composition	magnetic order (experimental)
La0.7Sr0.3Mn0.85Nb0.15O3	ferromagnetic
Mn0.62Ga0.38 (ζ, γ-brass type cubic)	ferromagnetic